{"formula": "Au (film, at 650 nm)", "source": "lab-measured", "extinction coefficient": 3.5}
{"formula": "Au ((110) face, at 476.8 nm, electropolished)", "source": "lab-measured", "extinction coefficient": 1.5}
{"formula": "SiO (amorphous, film, at 10000 nm)", "source": "lab-measured", "extinction coefficient": 1.4}
{"formula": "FeSi2 (film, at 253 nm, defect CsCl, metallic phase, epitaxial on Si)", "source": "lab-measured", "extinction coefficient": 2.6}
{"formula": "TiO2 (film, at 400 nm)", "source": "lab-measured", "extinction coefficient": 0.05}
{"formula": "GeSb2Te4 (Fm-3m, film, at 650 nm, rock salt, metastable crystalline)", "source": "lab-measured", "extinction coefficient": 4.2}
{"formula": "Ag (film, at 700 nm)", "source": "lab-measured", "extinction coefficient": 4.6}
{"formula": "BaTiO3 (film, at 400 nm, tetragonal perovskite, Zn-doped, Zn:Ti 2 mol%, sol-gel on Si, 298 K)", "source": "lab-measured", "extinction coefficient": 0.025}